compound & method & bond length [Å] \\
\hline
RbMnCl3(H2O)2 (Pcca, α, shortest Rb-Cl distance, for Rb-Cl) & experiment & 3.377 \\
UNi2Si2 (I4/mmm, ThCr2Si2 type, for U-Ni) & experiment & 3.092 \\
Li3N (P6/mmm, α, Li(1) site, along c, for Li-N) & experiment & 1.94 \\
KBr (for K-Br, 873 K) & experiment & 3.38 \\
NbCl4 (metal-metal bonded pair, for Nb-Nb) & experiment & 3.06 \\
SiF4 (intramolecular bond in molecular crystal, for Si-F) & experiment & 1.521 \\
Ga2NiS4 (P-3m1, FeGa2S4 type, for Ni-S) & experiment & 2.421 \\
Ni(OH)2 (for Ni-O) & experiment & 2.06 \\
CuI (sphalerite, for Cu-I) & experiment & 2.62 \\
CuAl2 (I4/mcm, CuAl2 type (C16), for Cu-Cu) & experiment & 2.44 \\
Mo6Se8 (rhombohedral, intracluster d1, longer Mo-Mo bond in Mo6 octahedron, for Mo-Mo) & experiment & 2.836 \\
FeO (Fm-3m, NaCl type, for Fe-O) & experiment & 2.139 \\
SiC (F-43m, zincblende, for Si-C) & experiment & 1.89 \\
Na2Se (Fm-3m, antifluorite, for Na-Se) & experiment & 2.95 \\
ZrB12 (Fm-3m, powder, UB12 type, for B-B) & experiment & 1.746 \\
Yb (P63/mmc, γ (hcp), low-temperature phase, stable below 270 K, for Yb-Yb) & experiment & 3.88 \\
TlBi (Pm-3m, CsCl type, for Tl-Bi) & experiment & 3.45 \\
Ba3Cu2O4Cl2 (Pmma, Cu2 site, for Cu-Cl, 293 K) & experiment & 2.572 \\
RbH3(SeO3)2 (P212121, I, O(1)-H(1) covalent bond, for O-H, 298 K) & experiment & 1.017 \\
Li3BN2 (P21/c, for B-N) & experiment & 1.336 \\
NiSO4 (Cmcm, orthorhombic, four longer Ni-O(II) bonds of NiO6 octahedron, for Ni-O) & experiment & 2.06 \\
TbO2 (CaF2 type, for Tb-O) & experiment & 2.26 \\
H2O (ice, hydrogen bond length, for O-O, 273 K) & experiment & 2.765 \\
ZnMn3O7(H2O)3 (R-3, chalcophanite, average over coordination shell, for Mn-O) & experiment & 1.906 \\
Ca3WO5Cl2 (axial bond of square pyramidal WO5, for W-O) & experiment & 1.725 \\
PaBr4 (ThCl4 type, for Pa-Br) & experiment & 2.77 \\
NbOCl2 (metal-metal distance within pair, paired phase, for Nb-Nb) & experiment & 3.14 \\
AuXe2(Sb2F11)2 (cis isomer, F-bridged to Sb, for Au-Xe) & experiment & 2.66 \\
LiGeBO4 (I-4, for B-O) & experiment & 1.47 \\
UBC (UBC type (oC12), for U-B) & experiment & 2.69 \\
KMnCl3(H2O)2 (P-1, triclinic, O2 site, for Mn-O) & experiment & 2.187 \\
InNi2 (P63/mmc, InNi2 type, hP6, for In-Ni) & experiment & 2.41 \\